When FeO(OH) (goethite) is measured, the density is 4.37 g/cm³.
Researchers measured CdAl2Te4 (I-4, defect chalcopyrite, structure uncertain) and found that its density is 5.1 g/cm³.
When In (initial density of shock-compression sample) is measured, the density is 7.27 g/cm³.
When P3N5 is measured, the density is 2.77 g/cm³.